composition	linear thermal expansion coefficient (measured) [10⁻⁶/K]
V (bcc, 473 to 1273 K)	8.9
Os (powder, hexagonal, along c, 823 K)	8.3
Al2O3 (ceramic, 99.6% pure alumina)	6.5
Be (294 to 811 K)	16
Pt (298 to 673 K)	9.6
CsZr2(PO4)3 (mean linear, anisotropic compound, 73 to 1273 K)	0
Al2O3 (ceramic, 99.5% pure, density 3.90 g/cm3, 298 to 773 K)	7.3
B4C	3.5
Sr(NO3)2 (303 to 348 K)	32
BeO (ceramic)	7.1
BeO (in the basal plane, 301 to 1145 K)	9.2
Cd(CN)2 (interpenetrated diamondoid, cubic)	-20
B4C	4.4
BeAl2O4 (chrysoberyl, along c, 273 to 373 K)	5.2
TaN (approximate, 294 to 977 K)	3.6
Th (473 to 573 K)	13
AlN (ceramic, averaged over window operating temperatures)	4.4
BN (ceramic, hot-pressed, parallel orientation, 298 to 623 K)	0.59
CaAl2Si2O8 (anorthite, triclinic, 373 to 473 K)	4.5
TiO2 (773 K)	7
MgF2 (polycrystal, 298 to 673 K)	12
U (β, along c, 293 to 993 K)	4.6
Al2O3 (ceramic, 99.5% Al2O3)	8.5
SrFe12O19 (ceramic, sintered magnet, near ambient)	10
Si3N4 (ceramic, sintered)	3.3
Sn (tetragonal, in the basal plane, 293 K)	16
LaAlO3 (perovskite, average over range, 298 to 1273 K)	11
Mn3AgN (Pm-3m, polycrystal, antiperovskite, 240 to 280 K)	-14
Pd (Fm-3m, fcc, 293 K)	12
EuB6 (Pm-3m, CaB6 type)	6.9
Y2O3 (cubic, 1273 K)	8.3
Mg2Si (Fm-3m, CaF2 type)	15